Measured properties

Experiment gives Pd3Be2 (incongruent (peritectic)) a melting point of 1170 °C.
Experiment gives KIBr2 (monoclinic) a melting point of 60 °C.
Experiments find that CuCl2 has a melting point of 628 °C.
Experiment gives U (Im-3m, bcc) a melting point of 1140 °C.
Experiment gives GdI2.04 (impure phase) a melting point of 831 °C.
Experiments find that NpCl4 has a melting point of 518 °C.
Experiment gives Ag6I4WO4 (incongruent) a melting point of 298 °C.
Experiment gives BeO (hexagonal) a melting point of 2530 °C.
Experiment gives LiCl a melting point of 606 °C.
Experiment gives RhP3 (Im-3, skutterudite) a melting point of 1200 °C.
Experiments find that Zr2Be17 (hexagonal) has a melting point of 1980 °C.
Experiment gives BaO a melting point of 2020 °C.